## Y (298 K)
Measured results
resistivity: 53 μΩ cm

## ThN (ceramic, hot pressed and sintered, corrected for 8-13% porosity, 300 K)
Measured results
resistivity: 19 μΩ cm

## TaC (cubic (A1))
Measured results
resistivity: 25 μΩ cm

## C (graphite, conductivity, approximate, along c, 298 K)
Measured results
resistivity: 5000 μΩ cm

## Fe (77 K)
Measured results
resistivity: 0.58 μΩ cm

## Ir (293 K)
Measured results
resistivity: 5.08 μΩ cm

## Cu0.7059Zn0.2941 (400 K)
Measured results
resistivity: 7.19 μΩ cm

## Ti50Be40Zr10 (amorphous, melt-spun type ribbon, absolute accuracy 15%, 300 K)
Measured results
resistivity: 250.7 μΩ cm

## NbB
Measured results
resistivity: 32 μΩ cm

## Cu (solid at melting point, 99.95% Cu, 1357.7 K)
Measured results
resistivity: 10.2 μΩ cm

## TiN (298 K)
Measured results
resistivity: 22 μΩ cm

## Cu (773 K)
Measured results
resistivity: 5.08 μΩ cm

## W (printed as conductivity, 293 K)
Measured results
resistivity: 5.479 μΩ cm

## W (bcc, 298 K)
Measured results
resistivity: 5.26 μΩ cm

## Ti (ideal, residual resistivity subtracted, 273 K)
Measured results
resistivity: 39 μΩ cm

## Mg (electrical conductivity, 298 K)
Measured results
resistivity: 4.44 μΩ cm

## Nb (Im-3m, bcc, 673 K)
Measured results
resistivity: 31.04 μΩ cm

## ZrBe13 (ceramic, 1533 K)
Measured results
resistivity: 100 μΩ cm

## Ta (Im-3m, bcc, 298 K)
Measured results
resistivity: 12.45 μΩ cm

## Er (electrical conductivity, 298 K)
Measured results
resistivity: 83.3 μΩ cm

## VO (Fm-3m, NaCl type, 300 K)
Measured results
resistivity: 2000 μΩ cm

## Hf (polycrystal, 373.2 K)
Measured results
resistivity: 42.6 μΩ cm

## Ag0.497Pd0.503 (polycrystal, 273 K)
Measured results
resistivity: 31.2 μΩ cm

## Pt (bulk)
Measured results
resistivity: 10.5 μΩ cm

## U (293 K)
Measured results
resistivity: 27 μΩ cm

## BaRuO3 (film, 4H, epitaxial film on (111) SrTiO3, in the basal plane, 298 K)
Measured results
resistivity: 810 μΩ cm

## Al (573 K)
Measured results
resistivity: 5.88 μΩ cm

## Ni20Zr80 (amorphous, metallic glass)
Measured results
resistivity: 160 μΩ cm

## ZrC (cubic (A1))
Measured results
resistivity: 42 μΩ cm

## Mn (α, well annealed, residual resistivity 69.0 nohm m, 100 K)
Measured results
resistivity: 132.1 μΩ cm

## Rb (Im-3m, bcc, 298 K)
Measured results
resistivity: 12 μΩ cm

## Sr (293 K)
Measured results
resistivity: 13.2 μΩ cm